Measured properties

As measured, MnFe2(PO4)2(OH)2(H2O)6 (P-1, at 589 nm, strunzite, least principal value) is found to have a refractive index of 1.619. As measured, Au (at 400 nm) is found to have a refractive index of 1.45. As measured, As2Se3 (amorphous, at 1000 nm, glass) is found to have a refractive index of 2.93. As measured, Al (at 563.6 nm) is found to have a refractive index of 1.073. As measured, AlSb (at 750 nm) is found to have a refractive index of 3.8. Pb2U3P2O16(H2O)5 (at 589 nm, dumontite, single tabulated value) was studied experimentally, and its refractive index equals 1.89. Te (at 4000 nm, along c) was studied experimentally, and its refractive index equals 6.3. Ca2SiO4 (at 589 nm, α, middle principal value) was studied experimentally, and its refractive index equals 1.724.